compound & method & magnetic order \\
\hline
YbMnO3 (orthorhombic perovskite, E-type) & experiment & antiferromagnetic \\
MnRh (Pm-3m) & experiment & antiferromagnetic \\
Gd (low temperature) & experiment & ferromagnetic \\
CrF2 (P21/c, monoclinic distorted rutile) & experiment & antiferromagnetic \\
SmOs2 & experiment & ferromagnetic \\
NiTiF6(H2O)6 & experiment & ferromagnetic \\
UMn2Ge2 (I4/mmm, ThCr2Si2 type, Mn sublattice order) & experiment & ferromagnetic \\
MnRh (P4/mmm, L1_0 (CuAu I type), ordered) & experiment & antiferromagnetic \\
KVCr(CN)6 & experiment & ferrimagnetic \\
Ba2FeWO6 & experiment & antiferromagnetic \\
CuWO4 (P-1, triclinic) & experiment & antiferromagnetic \\
HoMnO3 (P63cm, hexagonal, non-collinear triangular) & experiment & antiferromagnetic \\
Tb (low temperature, below an intermediate antiferromagnetic phase) & experiment & ferromagnetic \\
Mn3Ga (P63/mmc, powder, DO19, triangular, coplanar Mn moments, with weak ferromagnetism) & experiment & antiferromagnetic \\
ErCrO3 (Pnma) & experiment & antiferromagnetic \\
Pd0.9972Fe0.0028 & experiment & ferromagnetic \\
DyFeO3 (perovskite, below 3.5 K in weak fields; interpreted as helimagnetic) & experiment & antiferromagnetic \\
CoPt3 (ordered) & experiment & ferromagnetic \\
YBa2Cu3O6.3 & experiment & antiferromagnetic \\
NdCo2.5Fe1.5B & experiment & ferromagnetic \\
DyMn2 (Fd-3m, C15) & experiment & antiferromagnetic \\
ErB2C2 & experiment & antiferromagnetic \\
Fe2O3 (α, hematite, canted, weak ferromagnet) & experiment & antiferromagnetic \\
CeRhIn5 (incommensurate) & experiment & antiferromagnetic \\
MnCo0.98Zr0.02Ge (Pnma, orthorhombic TiNiSi-type) & experiment & ferromagnetic \\
HoMo6S8 (Chevrel phase, also superconducting) & experiment & ferromagnetic \\
TbNiSn (Pnma, zero field, two coexisting incommensurate propagation vectors, 1.5 K) & experiment & antiferromagnetic \\
K5V3F14 (chiolite type) & experiment & ferrimagnetic \\
Mn2Ga & experiment & ferrimagnetic \\
Pu3S4 (I-43d, Th3P4 type) & experiment & antiferromagnetic \\
Ni2MnGe (tetragonal) & experiment & ferromagnetic \\
U2N2As (P-3m1) & experiment & antiferromagnetic \\